In the laboratory, Cd (P63/mmc, hcp, 500 K) shows a linear thermal expansion coefficient of 38.8 10⁻⁶/K.

In the laboratory, BeO (ceramic, 99.5% purity substrate) shows a linear thermal expansion coefficient of 8.5 10⁻⁶/K.

In the laboratory, U (β, along a, 935 to 973 K) shows a linear thermal expansion coefficient of 22 10⁻⁶/K.

According to lab measurements, WO3 (orthorhombic, along c, 753 to 953 K) has a linear thermal expansion coefficient of 18 10⁻⁶/K.

According to lab measurements, Zn (hcp, in the basal plane, 273 to 373 K) has a linear thermal expansion coefficient of 14 10⁻⁶/K.

In the laboratory, BaTh(VO4)2 (monoclinic, along a, 1173 K) shows a linear thermal expansion coefficient of 18 10⁻⁶/K.

In the laboratory, KBr (200 K) shows a linear thermal expansion coefficient of 34.6 10⁻⁶/K.

In the laboratory, SiC (ceramic, sintered, typical value, density 3.10 g/cm3) shows a linear thermal expansion coefficient of 4.8 10⁻⁶/K.

In the laboratory, Al2O3 (ceramic, 99.6% pure alumina) shows a linear thermal expansion coefficient of 6.5 10⁻⁶/K.

According to lab measurements, BaO (Fm-3m, NaCl type, mean coefficient on heating, labelled alpha-1000) has a linear thermal expansion coefficient of 12.8 10⁻⁶/K.

In the laboratory, Cu (Fm-3m, fcc, 293 K) shows a linear thermal expansion coefficient of 16.7 10⁻⁶/K.

In the laboratory, U0.8Pu0.2O2 (Fm-3m, fluorite) shows a linear thermal expansion coefficient of 10.1 10⁻⁶/K.

According to lab measurements, Ce (12 K) has a linear thermal expansion coefficient of -10.6 10⁻⁶/K.

According to lab measurements, Lu2W3O12 (along b, 473 to 1073 K) has a linear thermal expansion coefficient of -2.89 10⁻⁶/K.

According to lab measurements, Gd (P63/mmc, hcp, 273 to 298 K) has a linear thermal expansion coefficient of 6.4 10⁻⁶/K.

According to lab measurements, TiB2 (ceramic, mean up to the stated temperature) has a linear thermal expansion coefficient of 7.6 10⁻⁶/K.

According to lab measurements, S (rhombic, 273 to 373 K) has a linear thermal expansion coefficient of 64.13 10⁻⁶/K.

According to lab measurements, Lu2W3O12 (average linear, 400 to 900 K) has a linear thermal expansion coefficient of -6.8 10⁻⁶/K.

According to lab measurements, Be (polycrystal, c.p.h., 293 K) has a linear thermal expansion coefficient of 11.3 10⁻⁶/K.

In the laboratory, Th0.9Gd0.1O1.95 (293 to 1473 K) shows a linear thermal expansion coefficient of 9.41 10⁻⁶/K.

According to lab measurements, B4C (1273 to 2673 K) has a linear thermal expansion coefficient of 6.02 10⁻⁶/K.

According to lab measurements, Rh (273 to 373 K) has a linear thermal expansion coefficient of 8.3 10⁻⁶/K.

In the laboratory, La2Mg3(NO3)12(H2O)24 (trigonal, along c, 300 K) shows a linear thermal expansion coefficient of 99 10⁻⁶/K.

According to lab measurements, NH4Cl (solid, 313 K) has a linear thermal expansion coefficient of 62.55 10⁻⁶/K.

According to lab measurements, Mn (α, 298 to 1000 K) has a linear thermal expansion coefficient of 36 10⁻⁶/K.

In the laboratory, Nb (78.9 K) shows a linear thermal expansion coefficient of 4.18 10⁻⁶/K.

According to lab measurements, ThS (1123 to 1673 K) has a linear thermal expansion coefficient of 12 10⁻⁶/K.

According to lab measurements, CaMg(CO3)2 (R-3, dolomite, along c) has a linear thermal expansion coefficient of 26 10⁻⁶/K.

According to lab measurements, Si3N4 (ceramic, hot-pressed) has a linear thermal expansion coefficient of 3 10⁻⁶/K.

In the laboratory, ZnS (F-43m, zincblende, 300 K) shows a linear thermal expansion coefficient of 6.8 10⁻⁶/K.

According to lab measurements, Ce0.9Gd0.1O1.95 has a linear thermal expansion coefficient of 12.3 10⁻⁶/K.

According to lab measurements, Ni (298 K) has a linear thermal expansion coefficient of 12.51 10⁻⁶/K.